Experimental results

- Ti (100 K): linear thermal expansion coefficient (experimental) 4.5 10⁻⁶/K
- BeAl2O4 (Cr-doped (alexandrite), along a): linear thermal expansion coefficient (experimental) 5.9 10⁻⁶/K
- Y2Mo3O12 (Pbcn, powder, orthorhombic, 20 to 450 K): linear thermal expansion coefficient (experimental) -9.02 10⁻⁶/K
- Dy (along c, 293 K): linear thermal expansion coefficient (experimental) 14.8 10⁻⁶/K
- Te (trigonal, in the basal plane, 298 K): linear thermal expansion coefficient (experimental) 28 10⁻⁶/K
- GaNi (provisional recommended values, 600 K): linear thermal expansion coefficient (experimental) 20.2 10⁻⁶/K
- La0.9Sr0.1MnO3 (in air, oxygen content 3-δ, 300 to 1270 K): linear thermal expansion coefficient (experimental) 9.9 10⁻⁶/K
- HfB2 (293 to 1373 K): linear thermal expansion coefficient (experimental) 5.73 10⁻⁶/K
- SiC (ceramic, alpha, sintered, nearly fully dense, B and C sintering aids, 298 to 1273 K): linear thermal expansion coefficient (experimental) 4.02 10⁻⁶/K
- TiB2 (473 to 2073 K): linear thermal expansion coefficient (experimental) 9.7 10⁻⁶/K
- Y (along c, 293 K): linear thermal expansion coefficient (experimental) 19 10⁻⁶/K
- Al2O3 (along c, 273 to 2000 K): linear thermal expansion coefficient (experimental) 9.18 10⁻⁶/K
- SiO2 (amorphous, fused silica, 99.5 wt% SiO2): linear thermal expansion coefficient (experimental) 0.55 10⁻⁶/K
- RbH2AsO4 (mean from transition temperature to 25 C, along c, 110 to 298 K): linear thermal expansion coefficient (experimental) 46.7 10⁻⁶/K
- UO2 (ceramic, 298 to 1273 K): linear thermal expansion coefficient (experimental) 10.81 10⁻⁶/K
- NaF: linear thermal expansion coefficient (experimental) 39 10⁻⁶/K
- Ag (fcc, room temperature or 0-100 C mean): linear thermal expansion coefficient (experimental) 18.8 10⁻⁶/K
- Al4.48Si1.52O9.76 (mullite, undoped sinter-mullite, x = 0.24, along c, 573 to 1173 K): linear thermal expansion coefficient (experimental) 5.8 10⁻⁶/K
- La0.6Sr0.2Co0.2Fe0.8O3 (A-site deficient, oxygen nonstoichiometric, 973 K): linear thermal expansion coefficient (experimental) 13.8 10⁻⁶/K
- CuInSe2 (I-42d, chalcopyrite, 300 K): linear thermal expansion coefficient (experimental) 6.6 10⁻⁶/K
- SiO2 (quartz, mean linear, 293 to 573 K): linear thermal expansion coefficient (experimental) 13.2 10⁻⁶/K
- SiC (ceramic, commercial sintered, density 3.10 g/cm3, 298 to 1273 K): linear thermal expansion coefficient (experimental) 4 10⁻⁶/K
- Cd (hcp, 293 K): linear thermal expansion coefficient (experimental) 31.3 10⁻⁶/K
- H2O (ice): linear thermal expansion coefficient (experimental) 50.4 10⁻⁶/K